Laboratory data

MoS2 (rhombohedral) by measurement -> unit cell a = 3.16 Å, c = 18.45 Å
CoBe (Pm-3m, CsCl type (B2)) by measurement -> unit cell a = 2.611 Å
Fe5O(OH)9 (orthorhombic) by measurement -> unit cell a = 5.305 Å, b = 3.16 Å, c = 7.834 Å
Pt2Sn3 (P63/mmc, D5_b) by measurement -> unit cell a = 4.335 Å, c = 12.961 Å
Ca1.97Sm0.03GaNbO6 (powder, double perovskite) by measurement -> unit cell a = 5.5 Å, b = 7.7 Å, c = 5.404 Å
Ba(In0.5Pa0.5)O3 (Fm-3m, (NH4)3FeF6 type ordered perovskite) by measurement -> unit cell a = 8.596 Å
Mg2Ho (P63/mmc, MgZn2 type) by measurement -> unit cell c = 9.737 Å
RbAuO2 (KCuO2 type) by measurement -> unit cell a = 4.56 Å, b = 12.3 Å, c = 5.96 Å
SnSe2 (P-3m1, CdI2 type (C6)) by measurement -> unit cell c = 6.131 Å
AlAsO4 (orthorhombic, prepared at 4-7 GPa) by measurement -> unit cell a = 5.54 Å, b = 8.251 Å, c = 6.024 Å
ZrGa (I41/amd, α, MoB type) by measurement -> unit cell a = 3.865 Å, c = 20.56 Å
Fe0.78Ge0.22 (polycrystal, bcc α, very weak B2 order, quenched from 950 C, then annealed 200 h at 380 C) by measurement -> unit cell a = 2.885 Å